{"formula": "YBa2Cu3O7 (ceramic, oxygen content 7-δ, δ not stated; width 1 K)", "source": "measured", "superconducting temperature [K]": 92}
{"formula": "ThSi2 (I41/amd, α)", "source": "measured", "superconducting temperature [K]": 3.16}